## Eu (determined at low temperature)
Measured results
Debye temperature: 107 K

## As
Measured results
Debye temperature: 280 K

## Al (approximate value)
Measured results
Debye temperature: 395 K

## NaCl (from elastic constants, elastic)
Measured results
Debye temperature: 322 K

## KAlSi3O8 (microcline, elastic)
Measured results
Debye temperature: 551 K

## Xe (solid, limit as T approaches 0 K)
Measured results
Debye temperature: 64 K

## Cu (chosen to fit specific heat at 100-300 K, calorimetric, 100 to 300 K)
Measured results
Debye temperature: 310 K

## Zr5Si3 (calorimetric)
Measured results
Debye temperature: 434 K

## MnBi (low-temperature phase (LTP), approximate, from 1.2-10 K heat capacity, calorimetric)
Measured results
Debye temperature: 145 K

## GdPd (Cmcm, CrB type, Debye fit above the Curie point, corrected for 5 at.% oxide, calorimetric)
Measured results
Debye temperature: 185 K

## Mo0.274Re0.253Ru0.335Pd0.051Pt0.087 (hcp)
Measured results
Debye temperature: 393 K

## Tb (limit T to 0 K, calorimetric)
Measured results
Debye temperature: 176 K

## ThB6 (Pm-3m, CaB6 type, average mass model, room temperature to 1000 C, diffraction)
Measured results
Debye temperature: 398 K

## Se (limit T to 0 K, calorimetric)
Measured results
Debye temperature: 152 K

## Pb (mean value fitted over temperature range, calorimetric, 14 to 573 K)
Measured results
Debye temperature: 88 K

## B (Debye fit to heat capacity where Cv is about half the Dulong-Petit value, calorimetric)
Measured results
Debye temperature: 1250 K